Values from experiment

composition & method & static permittivity \\
\hline
NaCl (Fm-3m, rock salt) & experiment & 6.1 \\